Values from experiment

When UIrGe (modified Curie-Weiss fit with temperature-independent term, for U, along b) is measured, the effective paramagnetic moment is 2.3 μB.
Researchers measured Rb2MoOBr5 (for Mo) and found that its effective paramagnetic moment is 1.73 μB.
Researchers measured Cs3Cr2Cl9 (hexagonal, for Cr, 298 K) and found that its effective paramagnetic moment is 3.82 μB.
Researchers measured VCl2 (room-temperature moment, reduced by antiferromagnetic interaction, for V, 298 K) and found that its effective paramagnetic moment is 2.42 μB.
Researchers measured CrF2 (distorted rutile, for Cr, 298 K) and found that its effective paramagnetic moment is 4.3 μB.
Researchers measured K3Mn(CN)6(H2O)3 (low spin, for Mn) and found that its effective paramagnetic moment is 3.18 μB.
Researchers measured SmPd3S4 (Pm-3n, NaPt3O4 type, for Sm, 260 K) and found that its effective paramagnetic moment is 1.66 μB.
When U3Sn5 (polycrystal, Curie-Weiss fit above 180 K, for U) is measured, the effective paramagnetic moment is 3.06 μB.
When Al10Mn3 (φ, for Mn) is measured, the effective paramagnetic moment is 1.28 μB.
Researchers measured HoZnSi (P6/mmm, AlB2 type, for Ho) and found that its effective paramagnetic moment is 10.61 μB.
When Ba4Ir3O10 (monoclinic, for Ir, along b, 100 to 350 K) is measured, the effective paramagnetic moment is 0.8 μB.
Researchers measured NpRh3 (Pm-3m, polycrystal, AuCu3 type, Curie-Weiss fit, 125-300 K, for Np) and found that its effective paramagnetic moment is 3.63 μB.